Experimental results

compound, source, linear thermal expansion coefficient [10⁻⁶/K]
"TiB2 (ceramic, 298 to 773 K)", measured, 6.7
"Ca (polycrystal, 293 to 373 K)", measured, 25.2
Pt (800 K), measured, 10.3
"I (average over axes, 150 K)", measured, 65
"Pr0.15Ce0.8Gd0.05O2 (Fm-3m, ceramic, fluorite, oxygen-deficient (O2-δ), 88% dense, 298 to 1073 K)", measured, 12.8
"AlN (ceramic, 170 W/m/K grade substrate, 313 to 1073 K)", measured, 5.2
"Mg2SiO4 (forsterite, axis labelled Z, along Z, 293 to 873 K)", measured, 7.6
InSb (293 to 333 K), measured, 4.9
"MnO (manganosite, 298 K)", measured, 13.2
"MoBe12 (polycrystal, 300 to 1755 K)", measured, 16.7
"ZrN (4.4% porosity, 293 to 1373 K)", measured, 7.24
"Hf (mean over range, 293 to 1273 K)", measured, 5.5
"Mo0.99Ti0.01 (provisional values, well-annealed alloy, 0.5 wt% Ti, 800 K)", measured, 6.1
"TiO2 (I41/amd, anatase, leading term of polynomial fit to data, along c, 273 K)", measured, 7.38
"YAlO3 (along a, 100 K)", measured, -1.16
Gd2Zr2O7 (303 to 1273 K), measured, 10.4